{"formula": "ZrNiSn (F-43m, half-Heusler, MgAgAs type)", "source": "measured", "unit cell": "a = 6.11 Å"}